{"formula": "ErNi2Fe2B (as-cast, 1/4/1 phase as majority constituent)", "source": "experimental", "magnetic order": "ferrimagnetic"}
{"formula": "KVCr(CN)6", "source": "experimental", "magnetic order": "ferrimagnetic"}
{"formula": "PbCrO3 (perovskite)", "source": "experimental", "magnetic order": "antiferromagnetic"}
{"formula": "CsCrCl3 (powder, hexagonal perovskite, 4.2 K)", "source": "experimental", "magnetic order": "antiferromagnetic"}
{"formula": "NiMnO3", "source": "experimental", "magnetic order": "ferrimagnetic"}
{"formula": "FeO (Fm-3m, rock salt, nominal composition, actually Fe-deficient)", "source": "experimental", "magnetic order": "antiferromagnetic"}
{"formula": "ErCo2Ge2", "source": "experimental", "magnetic order": "antiferromagnetic"}
{"formula": "MnUO4", "source": "experimental", "magnetic order": "antiferromagnetic"}
{"formula": "CeMg3 (first-type AF)", "source": "experimental", "magnetic order": "antiferromagnetic"}
{"formula": "HfFe6Ge6 (P6/mmm, HfFe6Ge6 type)", "source": "experimental", "magnetic order": "antiferromagnetic"}
{"formula": "Co0.92Fe0.08 (Fm-3m, fcc)", "source": "experimental", "magnetic order": "ferromagnetic"}
{"formula": "Ho (hexagonal, conical)", "source": "experimental", "magnetic order": "ferromagnetic"}
{"formula": "Ni3Fe (chemically ordered)", "source": "experimental", "magnetic order": "ferromagnetic"}
{"formula": "CrN (distorted rock-salt structure below transition)", "source": "experimental", "magnetic order": "antiferromagnetic"}
{"formula": "La0.65Pb0.35MnO3 (film)", "source": "experimental", "magnetic order": "ferromagnetic"}
{"formula": "Gd1.14Fe4B4 (only Gd sublattice orders)", "source": "experimental", "magnetic order": "ferromagnetic"}
{"formula": "FeF2 (P42/mnm, rutile)", "source": "experimental", "magnetic order": "antiferromagnetic"}
{"formula": "FeF3 (film, with weak ferromagnetism, 4.2 K)", "source": "experimental", "magnetic order": "antiferromagnetic"}
{"formula": "K2FeF5 (quasi-one-dimensional)", "source": "experimental", "magnetic order": "antiferromagnetic"}
{"formula": "K2FeBr5(H2O)", "source": "experimental", "magnetic order": "antiferromagnetic"}
{"formula": "Fe2O3 (R-3c, hematite, below the Morin temperature of 250 K)", "source": "experimental", "magnetic order": "antiferromagnetic"}
{"formula": "NiPt (fcc, atomically disordered)", "source": "experimental", "magnetic order": "ferromagnetic"}
{"formula": "Gd5Si2Ge2 (orthorhombic)", "source": "experimental", "magnetic order": "ferromagnetic"}
{"formula": "Fe0.49Rh0.51", "source": "experimental", "magnetic order": "antiferromagnetic"}
{"formula": "GdH2.2 (fcc)", "source": "experimental", "magnetic order": "antiferromagnetic"}
{"formula": "Pb2CoWO6", "source": "experimental", "magnetic order": "antiferromagnetic"}
{"formula": "CeTe (below 2 K, zero field)", "source": "experimental", "magnetic order": "antiferromagnetic"}
{"formula": "HoAs", "source": "experimental", "magnetic order": "antiferromagnetic"}
{"formula": "EuCd2Sb2", "source": "experimental", "magnetic order": "antiferromagnetic"}
{"formula": "TmTe (Fm-3m, rocksalt, below antiferroquadrupolar order at 1.8 K)", "source": "experimental", "magnetic order": "antiferromagnetic"}
{"formula": "MgFe2O4", "source": "experimental", "magnetic order": "ferrimagnetic"}
{"formula": "Cr (incommensurate spin-density wave along [001])", "source": "experimental", "magnetic order": "antiferromagnetic"}